W ((001) face) | measured | work function 4.59 eV